compound	spin-orbit splitting of the valence band (experimental) [meV]
CuCl (Γ7 and Γ8 valence bands)	71
GaP (25 K)	78
CuAlSe2	180
CdS (P63mc, wurtzite, spin-orbit parameter, crystal field separate)	65
ZnS (cubic, 293 K)	64
SiC (F-43m, 3C, approximate value)	10